composition	effective paramagnetic moment (lab-measured) [μB]
Ba2YCu3O6.5 (ceramic, quenched from 900 C, oxygen content approximate, for Cu)	0.7